Experiment gives KH2PO4 (at 556 nm, r63, unclamped, 295 K) a Pockels coefficient of -10 pm/V. Experiment gives LiNbO3 (at 633 nm, r22, unclamped, recommended value) a Pockels coefficient of 6.4 pm/V. Experiment gives LiTaO3 (at 3390 nm, r22, clamped) a Pockels coefficient of 0.3 pm/V. Experiment gives LiNbO3 (at 632.8 nm, r13, unclamped, congruent, 298 K) a Pockels coefficient of 9.7 pm/V. Experiment gives ZnS (P63mc, at 630 nm, wurtzite, r33, clamped, opposite sign to r13) a Pockels coefficient of 1.9 pm/V. Experiment gives LiNbO3 (at 633 nm, trigonal 3m, r22, unclamped) a Pockels coefficient of 6.8 pm/V. Experiments find that KNbO3 (at 633 nm, orthorhombic, r33, at 1 kHz, 298 K) has a Pockels coefficient of 64 pm/V. Experiment gives GaAs (at 10600 nm, r41, unclamped, 298 K) a Pockels coefficient of -1.5 pm/V. Experiments find that KH2PO4 (at 633 nm, r41 = r52, 1 MHz to 1 THz) has a Pockels coefficient of 8.6 pm/V. Experiment gives SrB4O7 (at 633 nm, r33 (printed r333), 295 K) a Pockels coefficient of 0.39 pm/V. Experiment gives BaB2O4 (at 514.5 nm, β, r22, clamped, 296 K) a Pockels coefficient of 2.1 pm/V. Experiments find that Ba2NaNb5O15 (at 633 nm, orthorhombic, r42, low frequency (unclamped)) has a Pockels coefficient of 92 pm/V. Experiment gives InP (at 1500 nm, r41, unclamped) a Pockels coefficient of -1.6 pm/V. Experiment gives BaTiO3 (tetragonal, r42, unclamped, 546-633 nm) a Pockels coefficient of 1640 pm/V. Experiment gives Ba2NaNb5O15 (at 633 nm, orthorhombic mm2, r51, clamped (high frequency)) a Pockels coefficient of 88 pm/V. Experiment gives LiNbO3 (at 633 nm, trigonal (3m), r13, unclamped) a Pockels coefficient of 9.7 pm/V. Experiment gives ZnS (F-43m, at 600 nm, β, r41 = r52 = r63) a Pockels coefficient of 2.1 pm/V. Experiments find that ZnSe (at 633 nm, zincblende, r41, clamped) has a Pockels coefficient of 2 pm/V. Experiment gives ZnSe (r41) a Pockels coefficient of 2 pm/V. Experiment gives SiO2 (α-quartz, r25 (r231), unclamped, 298 K) a Pockels coefficient of -0.23 pm/V. Experiment gives PbTiO3 (at 633 nm, tetragonal, r13, clamped) a Pockels coefficient of 14 pm/V. Experiments find that La3Ga5SiO14 (r25 (r231), unclamped, 298 K) has a Pockels coefficient of 1.2 pm/V. Experiments find that Bi12GeO20 (at 660 nm, r41, unclamped) has a Pockels coefficient of 3.2 pm/V. Experiment gives Sr0.75Ba0.25Nb2O6 (at 633 nm, tetragonal tungsten bronze, r33) a Pockels coefficient of 1340 pm/V.